HoMo6S8 (below 0.65 K, nonsuperconducting state) by measurement -> magnetic order ferromagnetic
Mn0.88CoSi (Pnma, polycrystal, TiNiSi type, textured, zero field; metamagnetic, 150 K) by measurement -> magnetic order antiferromagnetic
ErCrO3 (Pnma) by measurement -> magnetic order antiferromagnetic
CePdGa (Pnma, TiNiSi type) by measurement -> magnetic order antiferromagnetic
Sc3In (weak itinerant, quenched by high field) by measurement -> magnetic order ferromagnetic
La2CuO4 (Cu moments) by measurement -> magnetic order antiferromagnetic
Ni2MnGa0.65Fe0.35 (martensite) by measurement -> magnetic order ferromagnetic
FeCl2 (metamagnet, strongly anisotropic) by measurement -> magnetic order antiferromagnetic
Fe2O3 (R-3c, hematite (α), slight net ferrimagnetism) by measurement -> magnetic order antiferromagnetic
TmZn (CsCl type) by measurement -> magnetic order ferromagnetic
MnBi2Te4 (A-type) by measurement -> magnetic order antiferromagnetic
BaFe1.85Mn0.15As2 (stripe order) by measurement -> magnetic order antiferromagnetic
BiFeO3 (R3c, rhombohedral perovskite, G-type with incommensurate spiral) by measurement -> magnetic order antiferromagnetic
Ni50Mn45Al5 by measurement -> magnetic order antiferromagnetic
MnCu2In (Fe3Al type) by measurement -> magnetic order ferromagnetic
Tl3CrS3 (powder) by measurement -> magnetic order ferromagnetic